AlN (film, magnetron-sputtered coating on stainless steel) by measurement -> indentation hardness 14.3 GPa